Laboratory data

compound & method & unit cell \\
\hline
NaBi (P4/mmm, L1_0, face-centred tetragonal cell) & experiment & a = 4.9 Å, c = 4.8 Å \\
Ti0.061Au0.939 (Fm-3m, fcc) & experiment & a = 4.072 Å \\
KCl (cF8) & experiment & a = 6.29 Å \\
Ge (Fd-3m, powder, diamond) & experiment & a = 5.653 Å \\
RbHSO4 (I (paraelectric, monoclinic), 298 K) & experiment & a = 14.354 Å, b = 4.618 Å, c = 14.808 Å \\
MoO3 (orthorhombic, from (010) surface diffraction) & experiment & a = 3.96 Å, c = 3.69 Å \\
Sm2O3 (monoclinic) & experiment & a = 14.18 Å \\
CdCl0.26(OH)1.74 & experiment & a = 3.54 Å, c = 5.04 Å \\
RbSmS2 (R-3m, α-NaFeO2 type) & experiment & a = 4.141 Å, c = 22.86 Å \\
Mn3(Co(CN)6)2(H2O)13 (Fm-3m) & experiment & a = 10.421 Å \\
Na2BaCa(PO4)2 (P-3m1) & experiment & a = 5.428 Å, c = 7.348 Å \\
PdAl3 (PdAl3 type, orthorhombic) & experiment & a = 7.085 Å, b = 7.531 Å, c = 5.087 Å \\